{"formula": "In3.33Mo15Se19 (P63/m, In3Mo15Se19 type)", "source": "measured", "unit cell": "a = 9.83 Å, c = 19.4 Å"}